Measured properties

In the laboratory, P (tetragonal, middle principal value) shows a refractive index of 2.72.
In the laboratory, Na2Cu(CO3)2(H2O)3 (at 589 nm, chalconatronite, greatest principal value) shows a refractive index of 1.576.
According to lab measurements, Ca5(PO4)3F (at 589 nm, apatite, greatest principal value) has a refractive index of 1.64.
According to lab measurements, (NH4)4Th(SO4)4(H2O)2 (least principal value) has a refractive index of 1.551.
According to lab measurements, LiNbO3 (at 1150 nm, stoichiometric composition, in the basal plane, 298 K) has a refractive index of 2.232.
In the laboratory, K2Al2(SO4)4 (at 589 nm, hexagonal, approximate, along c) shows a refractive index of 1.533.
According to lab measurements, Pd (film, at 2500 nm, indicative, varies with preparation) has a refractive index of 4.106.
According to lab measurements, FeCO3 (R-3c, at 589 nm, siderite, along c, 298 K) has a refractive index of 1.633.
According to lab measurements, BaO2 (at 589 nm, middle principal value) has a refractive index of 1.775.
According to lab measurements, LiAlO2 (P41212, at 633 nm, γ, along c) has a refractive index of 1.6014.
In the laboratory, Ba2NaNb5O15 (at 1064.2 nm, orthorhombic, greatest principal value, 298 K) shows a refractive index of 2.258.
According to lab measurements, SiO2 (amorphous, film, grown by steam oxidation) has a refractive index of 1.475.
According to lab measurements, S (at 671 nm, α, orthorhombic, middle principal value) has a refractive index of 2.0171.
According to lab measurements, ZnSiF6(H2O)6 (at 589 nm, in the basal plane, 298 K) has a refractive index of 1.3824.
According to lab measurements, Ca2Mg0.4Al1.2Si1.4O7 (at 589 nm, melilite, in the basal plane) has a refractive index of 1.657.
In the laboratory, (NH4)2Fe(SO4)2(H2O)6 (at 589 nm, Tutton's salt, least principal value) shows a refractive index of 1.487.
In the laboratory, AlPO4 (P3121, berlinite, mean of ordinary and extraordinary indices, wavelength not clearly stated) shows a refractive index of 1.524.
In the laboratory, TiO2 (I41/amd, film, at 400 nm, anatase, epitaxial film) shows a refractive index of 2.89.
In the laboratory, Te (at 14000 nm, trigonal (32), along c, 293 K) shows a refractive index of 6.23.
According to lab measurements, LiKSO4 (at 656.3 nm, hexagonal, along c) has a refractive index of 1.4697.
In the laboratory, SiO2 (amorphous, film, thermally grown) shows a refractive index of 1.47.
In the laboratory, InSb (at 632 nm, 298 K) shows a refractive index of 4.2.
In the laboratory, UO3(MoO3)2(H2O)4 (at 589 nm, iriginite, least principal value) shows a refractive index of 1.73.
In the laboratory, Si3N4 (amorphous, film, at 633 nm, low-pressure CVD on oxidised Si) shows a refractive index of 1.98.